Reported measurements

- SiO2 (quartz, in the basal plane, 273 K): thermal conductivity (experimental) 7.2 W/(m K)
- W (commercial purity, 298 K): thermal conductivity (experimental) 155 W/(m K)